Reported measurements

As measured, (NPF2)3 (at 589 nm, along b axis, greatest principal value) is found to have a refractive index of 1.4. SiO2 (amorphous, at 589 nm, Type I, electrically fused quartz) was studied experimentally, and its refractive index equals 1.5. As measured, InP (photonic waveguide material) is found to have a refractive index of 3.1. As measured, Ge40S60 (amorphous, infrared-transmitting glass) is found to have a refractive index of 2.3.